Values from experiment

Task: give the experimental result for Pm (bcc).
Answer: melting point 1042 °C

Q: What melting point has been measured for PCl5 (tetragonal, above the 160 C sublimation point)?
A: 167 °C.

Task: give the experimental result for Fe0.58Sb0.42 (P63/mmc, β, NiAs type, congruent).
Answer: melting point 1019 °C

Q: What melting point has been measured for Na2Ga2SnSSe5 (orthorhombic, congruent)?
A: 659 °C.

Q: What melting point has been measured for Co?
A: 1495 °C.

Q: What melting point has been measured for Mg(NO3)2(H2O)6?
A: 89 °C.

Q: What melting point has been measured for K3TiCl6 (congruent)?
A: 783 °C.

Task: give the experimental result for Ge3H8.
Answer: melting point -101.8 °C